Experimental results

Experiment gives Si (Fd-3m, diamond, indirect, 298 K) a band gap of 1.1 eV.
Experiments find that MnSi1.7 (resistivity vs temperature) has a band gap of 0.7 eV.
Experiment gives CdTe (approximate value) a band gap of 1.6 eV.
Experiment gives BP (indirect, 0 K) a band gap of 2.0 eV.
Experiment gives MoO3 (crystalline) a band gap of 2.9 eV.
Experiments find that Cs8Sb4(P2Se6)5 has a band gap of 1.6 eV.
Experiment gives AgCl (indirect, 4.2 K) a band gap of 3.3 eV.
Experiments find that Ga0.56In0.44P (film, direct, VPE layer, photoluminescence, 298 K) has a band gap of 1.9 eV.
Experiment gives GaP (F-43m, zincblende, approximate value) a band gap of 2.2 eV.
Experiments find that Rb2MnGe3Se8 (orthorhombic) has a band gap of 1.7 eV.
Experiments find that GaAs ((110) face, n-type, tunneling gap at clean surface region, scanning tunneling spectroscopy) has a band gap of 1.5 eV.
Experiments find that NiBr2 (charge-transfer gap) has a band gap of 3.5 eV.
Experiment gives AgGaGe9Se20 (orthorhombic) a band gap of 2.1 eV.
Experiment gives Si (298 K) a band gap of 1.1 eV.
Experiment gives SnS (orthorhombic, indirect, bulk) a band gap of 1.1 eV.
Experiment gives C (Fd-3m, diamond, undoped) a band gap of 5.5 eV.